Experimental results

Si (for P) | experimental | activation energy of diffusion 3.4 eV
KCl (high impurity concentration limit, for Eu, 691 to 823 K) | experimental | activation energy of diffusion 1.28 eV